Laboratory data

compound	refractive index (measured)
BaSnSi3O9 (at 589 nm, pabstite, in the basal plane)	1.685
NaCl (at 2000 nm)	1.5265
YVO4 (I41/amd, at 630 nm, zircon type, along c)	2.2154
SiO2 (at 589 nm, tridymite, orthorhombic, mean of the principal indices)	1.48
LiF (at 157.6 nm, 293 K)	1.486
MnAl2Si2O6(OH)4 (Ccce, at 589 nm, carpholite, least principal value)	1.624
Ca2(IO3)2CrO4 (P21/c, at 589 nm, dietzeite, greatest principal value)	1.857
TiO2 (I41/amd, anatase, pigment or filler)	2.52